Laboratory data

formula	linear thermal expansion coefficient (lab-measured) [10⁻⁶/K]
Ca5(PO4)3F (ceramic)	9
Al6Si2O13 (ceramic, mullite, not stated whether mean up to T, 1273 K)	4.5
AgGaSe2 (I-42d, powder, chalcopyrite, along c, 301 K)	-13.3
Mg (273 to 573 K)	27.87
SiC (298 K)	2.43
Be (in the basal plane, 293 to 923 K)	16.8
SiO2 (amorphous, silica glass, 1273 K)	0.5
Cu (electrolytic tough pitch copper, 298 K)	17
Li2SiO3 (293 to 573 K)	13
Sm (R-3m, α, polycrystalline average, 297 K)	12.7
Al6Si2O13 (mullite, linear regression of lattice parameter, relative to 0 C, along a, 298 to 1273 K)	4.25
ZrO2 (P21/c, monoclinic)	7
CaLa2S4 (cubic)	14.6
Mo (powder, 323 to 723 K)	4.7
Pt0.9Ir0.1 (273.15 to 1773.15 K)	10.8
SiC (β, cubic, 293 to 1073 K)	5.2
Ni (500 K)	15.3
Al (Fm-3m, fcc, 99.996 mass% purity, 373 to 573 K)	25.45
LaMgAl11O19 (Nd-doped, 10%, along c)	10
Ni (purity above 98%)	13.3
Al2O3 (200 K)	2.8
La0.9Sr0.1MnO3 (ceramic, approximate value, dense bar)	11
Pd (1200 K)	16.9
ScYbMo3O12 (macroscopic (bulk body) expansion, not intrinsic lattice value)	-5